Values from experiment

## KBr (for K-Br)
Measured results
bond length: 3.3 Å

## AlSb (for Al-Sb)
Measured results
bond length: 2.64 Å

## CaMoO4 (I41/a, powder, scheelite, longer of two Ca-O distances, for Ca-O, 298 K)
Measured results
bond length: 2.474 Å

## Sr2N (R-3m, mean over coordination shell, for Sr-N)
Measured results
bond length: 2.61 Å

## ICl (P21/c, α, intramolecular, first of two inequivalent molecules, for I-Cl)
Measured results
bond length: 2.37 Å

## MoNiP (P-62m, ordered Fe2P (C22) type, for Ni-P)
Measured results
bond length: 2.24 Å

## Co(NH3)5(SCN)Cl2 (S-bonded thiocyanate isomer, for N-C)
Measured results
bond length: 1.14 Å

## Y2O3 (for Y-O)
Measured results
bond length: 2.25 Å

## V1.924Cr0.076O3 (corundum, shortest V-V, across shared octahedral face, paramagnetic insulating phase, for V-V, along c, 298 K)
Measured results
bond length: 2.75 Å

## NbN (Fm-3m, NaCl type, for Nb-N)
Measured results
bond length: 2.19 Å

## Cs2NaPrCl6 (for Pr-Cl)
Measured results
bond length: 2.73 Å

## As4S4 (P21/c, pararealgar, shortest intramolecular, for As-As)
Measured results
bond length: 2.48 Å